Reported measurements

formula, source, unit cell
"NiS (P63/mmc, NiAs type, low-temperature antiferromagnetic phase, at absolute zero, 0 K)", experimental, "a = 3.45 Å, c = 5.37 Å"
"KVCl3 (hexagonal, CsNiCl3 type)", experimental, "a = 6.9 Å, c = 5.98 Å"
"Ti (Im-3m, β, bcc)", experimental, a = 3.299 Å
TlBa2Ca3Cu4O11 (1234), experimental, c = 19.1 Å
MoFe2B4 (Ta3B4 type), experimental, "a = 3.128 Å, b = 13.7 Å, c = 2.984 Å"
MgSrB2O5, experimental, "a = 6.478 Å, b = 5.327 Å, c = 12.048 Å"
"Na3.34Sr2.66InAs4 (hexagonal, 200 K)", experimental, "a = 9.743 Å, c = 7.605 Å"
RbH, experimental, a = 6.037 Å
PrGd(WO4)3, experimental, "a = 7.76 Å, c = 21.56 Å"
Al20Cu2Mn3 (orthorhombic), experimental, "a = 24.11 Å, b = 12.5 Å"
"La0.707Ti0.88Cr0.12O3 (powder, monoclinic perovskite, 298 K)", experimental, "a = 5.477 Å, b = 7.768 Å, c = 5.487 Å"
"LiCo0.1Ni0.45Mn0.45O2 (R-3m, powder, layered, synthesised at 800 C)", experimental, "a = 2.88 Å, c = 14.274 Å"
Yb2SnS4 (orthorhombic), experimental, "a = 15.2 Å, b = 8.8 Å, c = 11.25 Å"
CuFeTiO4 (tetragonal), experimental, "a = 8.37 Å, c = 8.78 Å"
Ca2ZnBe(PO4)2(PO3OH)(H2O)4 (ehrleite), experimental, "a = 7.13 Å, b = 7.43 Å, c = 12.479 Å"
"SmNi0.7Ga3.3 (I4/mmm, BaAl4 type)", experimental, "a = 4.201 Å, c = 10.11 Å"
"MgSiO3 (orthoenstatite, synthetic end-member)", experimental, "a = 18.223 Å, b = 8.815 Å, c = 5.169 Å"
HoCrS3 (monoclinic), experimental, "a = 5.66 Å, b = 10.61 Å, c = 21.27 Å"
"Nb0.1V0.5Ti0.4 (Im-3m, β (bcc))", experimental, a = 3.149 Å
FeB (orthorhombic), experimental, "a = 4.058 Å, b = 5.503 Å, c = 2.947 Å"
Co (cubic), experimental, a = 3.544 Å
"SiO2 (P3121, powder, α-quartz, 296 K)", experimental, "a = 4.914 Å, c = 5.406 Å"
"CeCo2NiH4.0 (R-3m, PuNi3 type)", experimental, "a = 4.95 Å, c = 32.52 Å"
"Nb3Si (P42/n, Ti3P type)", experimental, "a = 10.23 Å, c = 5.19 Å"